{"formula": "UO2 (Fm-3m, fluorite)", "source": "experimental", "shear modulus [GPa]": 75}
{"formula": "Mo (bcc)", "source": "experimental", "shear modulus [GPa]": 120}
{"formula": "Fe (ferromagnetic, unrelaxed, resolved along <111> on {110}, {211} or {321})", "source": "experimental", "shear modulus [GPa]": 76}
{"formula": "Cu (polycrystal, from sound velocity and density)", "source": "experimental", "shear modulus [GPa]": 45}
{"formula": "Er (isotropic aggregate, extrapolated to 0 K, averaged literature data, 0 K)", "source": "experimental", "shear modulus [GPa]": 31}
{"formula": "Ag (quasi-isotropic, 298 K)", "source": "experimental", "shear modulus [GPa]": 29}
{"formula": "BaSO4 (barite, T12, axes 1 and 2, along ab)", "source": "experimental", "shear modulus [GPa]": 28}
{"formula": "MgSiO3 (bridgmanite, 298 K)", "source": "experimental", "shear modulus [GPa]": 177}
{"formula": "Ni (Fm-3m, fcc, 300 K)", "source": "experimental", "shear modulus [GPa]": 79}
{"formula": "Al2O3 (polycrystal, trigonal, polycrystal average from single-crystal data, 293 K)", "source": "experimental", "shear modulus [GPa]": 163}
{"formula": "Ti (average engineering value)", "source": "experimental", "shear modulus [GPa]": 40}
{"formula": "Cu0.854Zn0.146 (polycrystal, annealed wire, 293 K)", "source": "experimental", "shear modulus [GPa]": 43}
{"formula": "InP (F-43m, zincblende, equals (C11-C12)/2)", "source": "experimental", "shear modulus [GPa]": 22}
{"formula": "Cu (copper, Hill average from single-crystal moduli, 298 K)", "source": "experimental", "shear modulus [GPa]": 47}
{"formula": "BeO (P63mc, ceramic, wurtzite, density 2.7-2.8 g/cm3, not fully dense, 298 K)", "source": "experimental", "shear modulus [GPa]": 98}
{"formula": "Co (P63/mmc, hcp)", "source": "experimental", "shear modulus [GPa]": 76}